Researchers measured ZnO (film, 3.8e+19 carriers per cm³, p-type, Ga-N co-doped, spray pyrolysis) and found that its hole mobility is 4.34 cm²/(V s). Researchers measured Ti0.5Hf0.5CoSb0.9Sn0.1 (F-43m, polycrystal, 8e+20 carriers per cm³, half-Heusler, p-type, sintered, approximate value, 298 K) and found that its hole mobility is 0.9 cm²/(V s). When GaAs is measured, the hole mobility is 380 cm²/(V s). Researchers measured PbTe (film, 1.7e+17 carriers per cm³, p-type, epitaxial on BaF2, As-implanted and annealed, 300 K) and found that its hole mobility is 890 cm²/(V s). When FeSi2 (Cmce, film, 1.4e+18 carriers per cm³, β, Hall, 300 K) is measured, the hole mobility is 4 cm²/(V s). Researchers measured ZnSe (peak value, 77 K) and found that its hole mobility is 596 cm²/(V s). When ZnTe (film, 4.5e+17 carriers per cm³, zincblende, polycrystalline, 1 at.% Cu, annealed 350 C, Hall, 298 K) is measured, the hole mobility is 20 cm²/(V s). When InSb (300 K) is measured, the hole mobility is 850 cm²/(V s). Researchers measured Si (undoped, low field, 298 K) and found that its hole mobility is 470 cm²/(V s). Researchers measured GaN (film, 3.5e+17 carriers per cm³, p-type, Mg-doped, 298 K) and found that its hole mobility is 10 cm²/(V s). Researchers measured C (7.2e+18 carriers per cm³, graphite, majority carriers, natural single crystal, in the basal plane, 300 K) and found that its hole mobility is 9900 cm²/(V s). When GaN (P63mc, wurtzite) is measured, the hole mobility is 40 cm²/(V s). Researchers measured PbSe (Fm-3m, rock-salt, high-purity, 300 K) and found that its hole mobility is 1500 cm²/(V s). When InSb (298 K) is measured, the hole mobility is 1400 cm²/(V s). When GaN (film, 3e+17 carriers per cm³, Mg-doped p-type, thermally annealed) is measured, the hole mobility is 10 cm²/(V s). Researchers measured InSb (ZnS type) and found that its hole mobility is 1000 cm²/(V s). Researchers measured C (monolayer, graphene, CVD graphene transferred to SiO2/Si, sheet hole density 1.84e14 cm-2, Hall) and found that its hole mobility is 98.6 cm²/(V s). When GaAs (modestly doped, drift, 300 K) is measured, the hole mobility is 320 cm²/(V s). Researchers measured GaAs (intrinsic, lattice-limited, 300 K) and found that its hole mobility is 400 cm²/(V s). Researchers measured C (Fd-3m, diamond, high-purity undoped, microwave plasma CVD, drift, 500 K) and found that its hole mobility is 1000 cm²/(V s). Researchers measured Si (298 K) and found that its hole mobility is 420 cm²/(V s). Researchers measured ZnS (zincblende, wurtzite, high purity, 300 K) and found that its hole mobility is 10 cm²/(V s). Researchers measured GaSb (pure material, 300 K) and found that its hole mobility is 850 cm²/(V s). Researchers measured ZnSe (p-type, Cu-doped) and found that its hole mobility is 28 cm²/(V s). Researchers measured SiC (F-43m, 3C, approximate) and found that its hole mobility is 20 cm²/(V s). When AlSb (lightly doped, 300 K) is measured, the hole mobility is 420 cm²/(V s). Researchers measured Si (purest material available, drift, 300 K) and found that its hole mobility is 450 cm²/(V s). Researchers measured Te and found that its hole mobility is 570 cm²/(V s). Researchers measured GaAs (2.5e+19 carriers per cm³, p-type) and found that its hole mobility is 60 cm²/(V s). When La0.96Sr0.04CrO3 (film, perovskite, Hall) is measured, the hole mobility is 0.0095 cm²/(V s). When HgBr0.5I1.5 (orthorhombic) is measured, the hole mobility is 0.01 cm²/(V s). Researchers measured InP (F-43m, zincblende, approximate) and found that its hole mobility is 200 cm²/(V s).